The conduction band of CdCr2S4 lies around 1.6 eV above its valence band. For Cr3Ge, the band gap is zero.